Values from experiment

Pu2Si3 (P6/mmm, pseudo AlB2 type, pseudo unit cell) by measurement -> unit cell a = 3.88 Å, c = 4.09 Å
Sr5Al2Sb6 (orthorhombic) by measurement -> unit cell a = 12.12 Å, b = 10.34 Å, c = 13.41 Å
(NH4)InAs2O7 (triclinic) by measurement -> unit cell a = 7.86 Å, b = 8.65 Å, c = 10.52 Å
Cu1.81In (P63/mmc, NiAs type) by measurement -> unit cell a = 4.27 Å, c = 5.24 Å
NaTl2Co(NO2)6 by measurement -> unit cell a = 10.27 Å
PuGe2 (I41/amd, ThSi2 type, along c) by measurement -> unit cell c = 13.81 Å
Bi2Sr2Ca2Cu3O10 (tetragonal) by measurement -> unit cell a = 5.39 Å, c = 37.1 Å
Sr3Hg (Fe3C type) by measurement -> unit cell a = 8.52 Å, b = 11.08 Å, c = 7.41 Å
Bi2O3 (I23, sillenite, γ) by measurement -> unit cell a = 10.27 Å
NbSe3 by measurement -> unit cell b = 3.48 Å, c = 15.63 Å
Pb3Sb2S6 (orthorhombic) by measurement -> unit cell c = 4.09 Å
CsYP2O7 by measurement -> unit cell a = 7.9 Å, b = 10.9 Å, c = 8.76 Å
Al4Si2N4O4 (β) by measurement -> unit cell a = 7.71 Å
Cs3Ir(NO2)6 by measurement -> unit cell a = 11.17 Å
SrAl3(PO4)(SO4)(OH)6 (svanbergite) by measurement -> unit cell a = 6.99 Å
TiAl (P4/mmm, γ, L1_0, at 50 at.% Al) by measurement -> unit cell a = 4 Å
BaCoO3 (P63/mmc, BaNiO3 type) by measurement -> unit cell a = 5.64 Å, c = 4.75 Å
CaThNb2O8 (powder, monoclinic) by measurement -> unit cell a = 5.45 Å, b = 11.21 Å, c = 5.14 Å
LuIrSn (P-62m, Fe2P type) by measurement -> unit cell a = 7.45 Å, c = 3.75 Å
Ca14AlSb11 (tetragonal) by measurement -> unit cell a = 16.68 Å
Er (P63/mmc, hexagonal close-packed) by measurement -> unit cell a = 3.56 Å, c = 5.59 Å
FePO4(H2O)2 (strengite, Pcab setting) by measurement -> unit cell a = 10.07 Å, b = 9.82 Å, c = 8.67 Å
Pu (Im-3m, ε (bcc), 803 K) by measurement -> unit cell a = 3.64 Å
UIrGa (P-62m, Fe2P type, along a) by measurement -> unit cell a = 7.03 Å
TbSr2Cu2.7Mo0.3O7 (P4/mmm, 123, O7-delta) by measurement -> unit cell a = 3.87 Å, c = 11.58 Å
Cs2PtF6 (trigonal) by measurement -> unit cell a = 6.22 Å, c = 5.01 Å
Sr3Fe1.4Co0.6O7 (I4/mmm, ceramic, n = 2 Ruddlesden-Popper, oxygen-deficient (7-delta), in air, 298 K) by measurement -> unit cell a = 3.85 Å, c = 20.15 Å
SrIrO3 (powder, 6H) by measurement -> unit cell a = 5.6 Å, b = 9.63 Å, c = 14.18 Å
Tl2NaBi(NO2)6 by measurement -> unit cell a = 11.03 Å
UHg2 by measurement -> unit cell a = 4.98 Å, c = 3.22 Å
PbTe (300 K) by measurement -> unit cell a = 6.44 Å
BaSb2O6 (P-31m, PbSb2O6 type) by measurement -> unit cell a = 5.3 Å, c = 5.75 Å